{"formula": "Si (diamond, acceptor, substitutional, for B)", "source": "lab-measured", "defect level above the valence band [eV]": 0.045}
{"formula": "Ge (single donor level of E centre, apparent enthalpy of ionisation, p-type, for Sb-vacancy pair)", "source": "lab-measured", "defect level above the valence band [eV]": 0.095}